CeRu₄P₁₂
Band-gap energy: 0.08 eV

BiRu
Band-gap energy: 0 eV